According to lab measurements, Pb6As2O7Cl4 (heliophyllite, specific gravity, natural mineral) has a density of 6.886 g/cm³.
According to lab measurements, Ba14AlSb11 (tetragonal, calculated from the unit cell, 130 K) has a density of 5.4 g/cm³.
According to lab measurements, LiNi0.5Mn0.5O2 has a density of 4.6 g/cm³.
In the laboratory, TaB shows a density of 14.29 g/cm³.
According to lab measurements, Co3(AsO4)2(H2O)8 (erythrite) has a density of 3 g/cm³.
In the laboratory, CaAl2Si2O8 (anorthite, triclinic, 298 K) shows a density of 2.762 g/cm³.
According to lab measurements, K3Co(CN)6 (298 K) has a density of 1.91 g/cm³.
According to lab measurements, Ti2AlC (211 MAX phase, theoretical density from lattice parameters) has a density of 4.11 g/cm³.